Values from experiment

[lab-measured] YBa2Cu3O6.94 (ceramic, orthorhombic): unit cell = a = 3.822 Å, b = 3.888 Å, c = 11.672 Å
[lab-measured] Co0.5Zn0.5Al2O4 (Fd-3m, spinel): unit cell = a = 8.096 Å